Fe80B20 (amorphous, Metglas, 293 K) | measured | saturation magnetisation 1.6 T